Reported measurements

Measurements on Zr0.913Y0.087O1.957 (film, tetragonal, plasma-sprayed porous coating, annealed 100 h at 500 C, approximate mean, 293 to 1273 K) yield a linear thermal expansion coefficient of 13 10⁻⁶/K.

Measurements on Sn (body-centred tetragonal) yield a linear thermal expansion coefficient of 21.4 10⁻⁶/K.

Measurements on SiC (β (cubic), 1273 K) yield a linear thermal expansion coefficient of 5.8 10⁻⁶/K.

Measurements on Pr (polycrystal, 100 to 1073 K) yield a linear thermal expansion coefficient of 6.5 10⁻⁶/K.

Measurements on Ir (polycrystal, 291 to 373 K) yield a linear thermal expansion coefficient of 6.6 10⁻⁶/K.

By experiment, one obtains for Ce0.95Sr0.05O1.95 (Fm-3m, fluorite, 298 to 1173 K) a linear thermal expansion coefficient of 11.62 10⁻⁶/K.

Measurements on SiC (ceramic, density 3.1 g/cm3, 298 to 1373 K) yield a linear thermal expansion coefficient of 4 10⁻⁶/K.

By experiment, one obtains for WC (293 to 1273 K) a linear thermal expansion coefficient of 5.4 10⁻⁶/K.

By experiment, one obtains for CaO (Fm-3m, NaCl type, 273 to 573 K) a linear thermal expansion coefficient of 13.1 10⁻⁶/K.

Measurements on Mg (hexagonal) yield a linear thermal expansion coefficient of 27.5 10⁻⁶/K.

Measurements on BeO (ceramic, sintered, 3.5% porosity, 473 K) yield a linear thermal expansion coefficient of 6.9 10⁻⁶/K.

Measurements on Zn (polycrystal, chill cast, 293 to 693 K) yield a linear thermal expansion coefficient of 38.7 10⁻⁶/K.

Measurements on B4C (mean coefficient up to this temperature, 1056 K) yield a linear thermal expansion coefficient of 4.68 10⁻⁶/K.

Measurements on SrWO4 (I41/a, scheelite, along b) yield a linear thermal expansion coefficient of 10 10⁻⁶/K.

By experiment, one obtains for KAlSi3O8 (adularia, along principal axis 2) a linear thermal expansion coefficient of -2 10⁻⁶/K.

By experiment, one obtains for SiO2 (hexagonal, along c, 298 K) a linear thermal expansion coefficient of 7.97 10⁻⁶/K.

By experiment, one obtains for MgF2 (in the basal plane) a linear thermal expansion coefficient of 8.48 10⁻⁶/K.

By experiment, one obtains for Dy2O3 (Ia-3, C-type rare earth, approximate, common value for several rare-earth oxides, 298 to 933 K) a linear thermal expansion coefficient of 8.1 10⁻⁶/K.

Measurements on BN (F-43m, zinc blende, 300 K) yield a linear thermal expansion coefficient of 1.2 10⁻⁶/K.

By experiment, one obtains for Mg2Al4Si5O18 (ceramic, cordierite) a linear thermal expansion coefficient of 2.39 10⁻⁶/K.

Measurements on Al (polycrystal, 99.98% purity, mean over range, 223 to 293 K) yield a linear thermal expansion coefficient of 21.8 10⁻⁶/K.

By experiment, one obtains for Al (polycrystal, 99.0% pure) a linear thermal expansion coefficient of 24 10⁻⁶/K.

Measurements on Ta (mean coefficient, 2778 K) yield a linear thermal expansion coefficient of 8.1 10⁻⁶/K.

Measurements on SiC (ceramic, DSSiC grade, 293 to 1273 K) yield a linear thermal expansion coefficient of 4.4 10⁻⁶/K.

Measurements on Ta2O5 (β, orthorhombic) yield a linear thermal expansion coefficient of 2 10⁻⁶/K.

Measurements on Na2.94Zr1.49Si2.2P0.8O10.85 (ceramic, NaSICON, 293 to 1073 K) yield a linear thermal expansion coefficient of 7.81 10⁻⁶/K.

By experiment, one obtains for Tl (along c, 200 K) a linear thermal expansion coefficient of 33.9 10⁻⁶/K.

By experiment, one obtains for W (polycrystal, approximate mean value, 298 to 1273 K) a linear thermal expansion coefficient of 4.2 10⁻⁶/K.

By experiment, one obtains for BaZr0.98Y0.02O3 (perovskite, oxygen-deficient (O3-delta), dry Ar, 303 to 1273 K) a linear thermal expansion coefficient of 8.47 10⁻⁶/K.

Measurements on Y2O3 (slope of smoothed expansion data, 1000 K) yield a linear thermal expansion coefficient of 8.49 10⁻⁶/K.

By experiment, one obtains for Pu (Fm-3m, δ (fcc)) a linear thermal expansion coefficient of -8.6 10⁻⁶/K.

Measurements on Y3Al5O12 (garnet, Nd-doped, 300 K) yield a linear thermal expansion coefficient of 6 10⁻⁶/K.